| formula | optical gap [eV], measured |
|---|---|
| In2S3 (film, direct, undoped, Tauc plot, 298 K) | 2.05 |
| MoO3 (film, deposited at O2 partial pressure 6.7e-6 mbar) | 2.98 |
| AlN (film, direct allowed, extrapolation of squared absorption coefficient, RF magnetron sputtered, optical absorption, 298 K) | 6.1 |
| TiO2 (film, nanocrystalline film on quartz, Tauc plot, 298 K) | 3.67 |
| ZrO2 (film, anhydrous inner layer of passive film on Zr-4 alloy, photocurrent spectroscopy) | 4.3 |
| NiO (Fm-3m, film, rocksalt, direct, Tauc plot) | 3.49 |
| LiYF4 (host band transition energy) | 10.5 |
| CuCrO2 (film, delafossite, Mg-doped, sputtered) | 3.1 |
| C (amorphous, film, ion-bombarded a-C, 72% sp3, Tauc extrapolation) | 0.7 |
| AlN (film, heavily Si-doped, band-to-band excitation peak, photoluminescence excitation, 298 K) | 6.0 |
| RhSe2 (direct, 300 K) | 0.6 |
| CuTe2Br (spectral reflectance, 298 K) | 1.2 |